Experimental results

[measured] ZnCl2: heat of fusion = 10 kJ/mol